Q: What unit cell has been measured for Gd2Co17 (R-3m, Th2Zn17 type)?
A: a = 8.367 Å, c = 12.186 Å.

Task: give the experimental result for SmNi4B (P6/mmm, 298 K).
Answer: unit cell c = 6.957 Å

Task: give the experimental result for H2O (ice I).
Answer: unit cell a = 4.47 Å, c = 7.33 Å

Q: What unit cell has been measured for Nb3Sn (Pm-3n, Cr3Si type, 75 at.% Nb)?
A: a = 5.291 Å.